Measured properties

According to lab measurements, Ta (195 to 273 K) has a linear thermal expansion coefficient of 5.9 10⁻⁶/K.